Experiment gives Li10GeP2S12 (LGPS type, for Li) an activation energy of ionic conduction of 24 kJ/mol.